{"formula": "SbBr2.1Cl0.9 (liquidus minimum of solid solution)", "source": "measured", "melting point [°C]": 54}
{"formula": "Tc2O7", "source": "measured", "melting point [°C]": 120}
{"formula": "BeF2", "source": "measured", "melting point [°C]": 544}
{"formula": "Au2Hg (incongruent, partial melting to zeta + liquid)", "source": "measured", "melting point [°C]": 122}